| compound | density [g/cm³], lab-measured |
|---|---|
| SiO2 (amorphous, film, thermally grown) | 2.3 |
| CaF2 (Fm-3m, fluorite, printed as specific gravity) | 3.1 |
| Si3N4 (ceramic, hexagonal, theoretical density) | 3.2 |
| Pb(OH)Cl (Pnma, laurionite, artificial crystals) | 6.2 |